- W (for W, 2900 to 3600 K): diffusion prefactor D0 (measured) 43 cm²/s
- Fe (dilute, paramagnetic range below 911 C, for Mn, 1033 to 1184 K): diffusion prefactor D0 (measured) 0.452 cm²/s